- CsF (at 589 nm): refractive index (experimental) 1.481
- BaTiO3 (at 670 nm, tetragonal (4mm), along c): refractive index (experimental) 2.36